Laboratory data

Q: What core-level binding energy has been measured for Rb (bcc, 4p, bulk component, for Rb)?
A: 14.94 eV.

Task: give the experimental result for FeS (P4/nmm, powder, mackinawite, 2p3/2, for S).
Answer: core-level binding energy 161.82 eV

Q: What core-level binding energy has been measured for TiO2 (film, O 1s, oxide film grown on Ti-0.2Pd in wet bentonite, for O)?
A: 530.2 eV.

Task: give the experimental result for Zn4Si2O7(OH)2(H2O) (hemimorphite, 2p, for Si).
Answer: core-level binding energy 101.96 eV

Q: What core-level binding energy has been measured for W (5s1/2, for W)?
A: 74 eV.

Task: give the experimental result for SiO2 (film, Si 2p, component for 144° angle, film on Si beyond 40 Å, for Si).
Answer: core-level binding energy 103.02 eV

Q: What core-level binding energy has been measured for ZrO2 (film, O 1s, fitted component in mixed oxide-nitride coating, after sputtering, for O)?
A: 530.8 eV.

Task: give the experimental result for MoS2 (film, Mo 3d5/2, Mo4+ component in Ce-Ti-doped sputtered coating, C 1s at 284.8 eV, for Mo).
Answer: core-level binding energy 229 eV

Task: give the experimental result for Se4N4 (1s1/2, for N).
Answer: core-level binding energy 398 eV

Q: What core-level binding energy has been measured for Er (4p3/2, for Er)?
A: 320 eV.

Task: give the experimental result for Lu2O3 (1s, referenced to C 1s at 285.0 eV, for O).
Answer: core-level binding energy 529.7 eV

Q: What core-level binding energy has been measured for K2Pd(CN)4 (3d5/2, for Pd)?
A: 339.2 eV.

Task: give the experimental result for W (4f7/2, bulk component, Be/W, 300 K stage, for W).
Answer: core-level binding energy 31.07 eV

Q: What core-level binding energy has been measured for InS (3d5/2, for In)?
A: 444.3 eV.

Q: What core-level binding energy has been measured for Sn (M5 (3d5/2), for Sn)?
A: 485 eV.

Task: give the experimental result for C (1s, for C).
Answer: core-level binding energy 284 eV

Q: What core-level binding energy has been measured for CeO2 (film, 3d3/2, highest component of multiplet, C 1s at 284.6 eV, for Ce)?
A: 916.2 eV.

Q: What core-level binding energy has been measured for B2O3 (1s, referenced to C 1s at 285.0 eV, for O)?
A: 533.2 eV.

Q: What core-level binding energy has been measured for WO3 (film, 4d3/2, for W)?
A: 259.5 eV.

Q: What core-level binding energy has been measured for Nb (4p3/2, for Nb)?
A: 30.8 eV.

Q: What core-level binding energy has been measured for NiSiF6 (2p3/2, for Ni)?
A: 858.7 eV.

Task: give the experimental result for Ga2O3 (film, 2p3/2, film grown by photoelectrochemical oxidation of GaN, trace P, for Ga).
Answer: core-level binding energy 1118.9 eV

Task: give the experimental result for CdF2 (3d5/2, C 1s = 285.0 eV reference, for Cd).
Answer: core-level binding energy 405.9 eV

Q: What core-level binding energy has been measured for Zn (2s, for Zn)?
A: 1196.2 eV.

Q: What core-level binding energy has been measured for MoS2 (film, 3d3/2, on epitaxial graphene/SiC, for Mo)?
A: 232.5 eV.

Task: give the experimental result for Y2O2Bi (film, 4f7/2, film with incidental F doping, C 1s at 284.8 eV, for Bi).
Answer: core-level binding energy 156.7 eV

Task: give the experimental result for Sn (3s, for Sn).
Answer: core-level binding energy 883.9 eV

Q: What core-level binding energy has been measured for Zn (2s, for Zn)?
A: 1200.7 eV.

Q: What core-level binding energy has been measured for YBa2Cu3O7 (1s, Cu-Ba chain oxygen component, for O)?
A: 528 eV.

Task: give the experimental result for CaWO4 (I41/a, scheelite, 1s, C 1s at 284.8 eV, for O).
Answer: core-level binding energy 530.31 eV

Task: give the experimental result for B (1s, for B).
Answer: core-level binding energy 189 eV

Task: give the experimental result for Al2Cu (2p3/2, for Cu).
Answer: core-level binding energy 933.9 eV